Measured properties

Researchers measured Ta4AlC3 (P63/mmc, β, theoretical density from lattice parameters) and found that its density is 13.4 g/cm³. Researchers measured Sb2S3 and found that its density is 4.56 g/cm³. When KCl0.205Br0.795 (cubic, 298 K) is measured, the density is 2.613 g/cm³. When Mg2SiO4 (Pnma, forsterite) is measured, the density is 3.216 g/cm³. When KMg0.5(H2P2O7)(H2O) (P-1, triclinic) is measured, the density is 2.257 g/cm³. When PuB12 (fcc) is measured, the density is 5.842 g/cm³. Researchers measured BiOCl (P4/nmm, E0_1 type) and found that its density is 7.72 g/cm³. When ErI3 (hexagonal, 298 K) is measured, the density is 5.5 g/cm³. Researchers measured GdB4 and found that its density is 6.48 g/cm³. When Si3N4 (P63/m, β) is measured, the density is 3.192 g/cm³. When K2PdBr4 (P4/mmm) is measured, the density is 3.559 g/cm³. When Ag2Te is measured, the density is 8.318 g/cm³. When Mn3(Co(CN)6)2(H2O)13 (Fm-3m) is measured, the density is 1.62 g/cm³. When NaBF4 (orthorhombic crystals, 298 K) is measured, the density is 2.47 g/cm³. Researchers measured Ce2Zr2O7 (Fd-3m, pyrochlore) and found that its density is 6.18 g/cm³. When NH4F (solid, 298 K) is measured, the density is 1.009 g/cm³. Researchers measured LiAlSi2O6 (C2/c, α-spodumene, calculated from X-ray cell) and found that its density is 3.184 g/cm³. Researchers measured CaB6O10(H2O)4 (nobleite) and found that its density is 2.09 g/cm³. Researchers measured Ca2Mg5Si8O22(OH)2 (C2/m, tremolite) and found that its density is 2.99 g/cm³. Researchers measured ZrSiO4 (I41/amd, zircon, specific gravity, non-metamict) and found that its density is 4.69 g/cm³. When MgFe4(OH)2(SO4)6(H2O)18 (copiapite, triclinic) is measured, the density is 2.1 g/cm³. When MgCO3(H2O)5 (lansfordite, natural crystals from Cogne) is measured, the density is 1.694 g/cm³. Researchers measured Ni2SiO4 (Pnma, olivine) and found that its density is 4.921 g/cm³. Researchers measured Be3Al2Si6O18 (beryl (emerald), natural emerald, Cr-bearing with high Fe, median of many samples, 298 K) and found that its density is 2.71 g/cm³. When Ca3Ga2P4 (monoclinic, X-ray density, 200 K) is measured, the density is 3.174 g/cm³. When K2Mg(SO4)2(H2O)6 (P21/c, picromerite, X-ray density from cell) is measured, the density is 2.025 g/cm³. When Fe3(PO4)2(H2O)8 (vivianite, natural mineral) is measured, the density is 2.72 g/cm³. When Al(OH)3 (gibbsite) is measured, the density is 2.44 g/cm³. Researchers measured PbSe (Fm-3m, rock-salt) and found that its density is 8.27 g/cm³. When Li0.01Ca0.98Al0.6Ce0.01Si1.3N3 (orthorhombic, calculated from lattice parameters) is measured, the density is 3.216 g/cm³. Researchers measured Pt0.744Ir0.252Ru0.004 and found that its density is 21.7 g/cm³. When Mg3B7O13Cl (boracite, mineral specific gravity) is measured, the density is 2.9 g/cm³.